## As2O5 (octahedral AsO6 units, for As-O)
Experimental results
bond length: 1.82 Å

## PdS2 (PdS2 type, within S2 group, for S-S)
Experimental results
bond length: 2.13 Å

## MnCr2S4 (Fd-3m, spinel, for Cr-S)
Experimental results
bond length: 2.42 Å

## V6O11 (Magnéli, metallic phase, V3-V5 sites, metallic phase, for V-V, 298 K)
Experimental results
bond length: 2.91 Å

## Cs2Mo6Cl8Br6 (for Mo-Mo)
Experimental results
bond length: 2.62 Å

## Cu6Fe2S8Sn (P-4m2, mawsonite, Fe(2) site, for Fe-S)
Experimental results
bond length: 2.27 Å

## As (A7, for As-As, 293 K)
Experimental results
bond length: 2.51 Å

## CaFeSi2O6 (hedenbergite, mean over SiO4 tetrahedron, for Si-O)
Experimental results
bond length: 1.635 Å

## Cu(OH)Cl (Pna21, β, orthorhombic, approximate mean of the two short Cu-OH bonds, for Cu-O)
Experimental results
bond length: 2.02 Å

## PbO (P4/nmm, powder, red (tetragonal), for Pb-O)
Experimental results
bond length: 2.317 Å

## XeO3 (P212121, orthorhombic, average of three bonds, for Xe-O)
Experimental results
bond length: 1.76 Å

## Na3(CrMo6O24H6)(H2O)8 (P-1, shortest bond at Mo(2) site, for Mo-O)
Experimental results
bond length: 1.699 Å

## RuAs2 (Pnnm, marcasite, four of the six metal-anion distances, for Ru-As)
Experimental results
bond length: 2.45 Å

## Al (fcc, for Al-Al)
Experimental results
bond length: 2.861 Å

## CaNi(CN)4(H2O)5 (C1-N1, within cyanide, for C-N)
Experimental results
bond length: 1.154 Å

## CaTiSiO5 (titanite, 2 middle of 6 bonds, for Ti-O)
Experimental results
bond length: 1.98 Å